Measured properties

[lab-measured] TiO2 (P42/mnm, rutile, 298 K): Grüneisen parameter = 1.3
[lab-measured] Th: Grüneisen parameter = 1.3
[lab-measured] Rb: Grüneisen parameter = 1.13
[lab-measured] NaI (low-temperature limit): Grüneisen parameter = 1.04
[lab-measured] Na (Im-3m, bcc): Grüneisen parameter = 1.25
[lab-measured] Pt (close-packed): Grüneisen parameter = 2.7
[lab-measured] NaCl (Fm-3m, halite): Grüneisen parameter = 1.56
[lab-measured] Au (heat capacity taken from Debye model, 298 K): Grüneisen parameter = 3.17
[lab-measured] Ni (Fm-3m, fcc): Grüneisen parameter = 1.88